Reported measurements

## Ca (heat of atomization)
Experimental results
cohesive energy: 178 kJ/mol

## K (enthalpy of atomization at 298.15 K, 298.15 K)
Experimental results
cohesive energy: 89.2 kJ/mol